Experimental results

ZnS (at 650 nm, cubic, -43m, r41, unclamped) | experimental | Pockels coefficient 2.1 pm/V
RbH2AsO4 (tetragonal, r63) | experimental | Pockels coefficient 13 pm/V
ZnS (r41) | experimental | Pockels coefficient 1.67 pm/V
LiNbO3 (at 1550 nm, r33) | experimental | Pockels coefficient 30.9 pm/V
GaAs (at 1000 nm, r41) | experimental | Pockels coefficient -1.44 pm/V
BaTiO3 (perovskite, tetragonal 4mm, r33) | experimental | Pockels coefficient 97 pm/V
HIO3 (at 632.8 nm, α, r52, unclamped, low frequency, 298 K) | experimental | Pockels coefficient 7 pm/V
ZnS (P63mc, at 630 nm, wurtzite, r13, clamped, magnitude; sign opposite to r33) | experimental | Pockels coefficient 0.92 pm/V